Laboratory data

Researchers measured Pt10Ir (313 K) and found that its linear thermal expansion coefficient is 8.84 10⁻⁶/K. When SiO2 (tridymite, mean linear, 293 to 873 K) is measured, the linear thermal expansion coefficient is 14.4 10⁻⁶/K. When Si3N4 (ceramic, hot pressed, 273 to 1273 K) is measured, the linear thermal expansion coefficient is 3.2 10⁻⁶/K. Researchers measured Ni (1173 K) and found that its linear thermal expansion coefficient is 16.3 10⁻⁶/K. When Al2O3 (R-3c, corundum, along c) is measured, the linear thermal expansion coefficient is 8 10⁻⁶/K. When Cr is measured, the linear thermal expansion coefficient is 6.5 10⁻⁶/K. When AlN (293 K) is measured, the linear thermal expansion coefficient is 2.5 10⁻⁶/K. When H2O (ice, typical value) is measured, the linear thermal expansion coefficient is 55 10⁻⁶/K. When InP (600 K) is measured, the linear thermal expansion coefficient is 4.9 10⁻⁶/K. When HfO2 (monoclinic, along c, 301 to 1371 K) is measured, the linear thermal expansion coefficient is 12.1 10⁻⁶/K. When Se (hexagonal, average over crystal axes, 140 K) is measured, the linear thermal expansion coefficient is 20.2 10⁻⁶/K. Researchers measured Mg (polycrystal, randomly oriented, mean of several measurements, 273 to 573 K) and found that its linear thermal expansion coefficient is 27 10⁻⁶/K.